Measured properties

composition & method & work function [eV] \\
\hline
Ti (hcp) & experiment & 4.33 \\
WSe2 (approximate) & experiment & 4.4 \\
Cu (1160 to 1200 K) & experiment & 4.5 \\
Ce (mean of literature values) & experiment & 2.7 \\
Cu & experiment & 4.52 \\
Ag (Fm-3m, fcc, thermal work function) & experiment & 4.31 \\
TiO2 ((110) face, polished and annealed) & experiment & 5.3 \\
TiN & experiment & 3.74 \\
W (polycrystal, average over exposed faces, mean of several experiments) & experiment & 4.5 \\
MgO (effective thermionic work function at T, 1400 K) & experiment & 3.1 \\
Al (typical value, very clean surface) & experiment & 4.3 \\
Ni (film, clean film prepared in ultrahigh vacuum) & experiment & 4.9 \\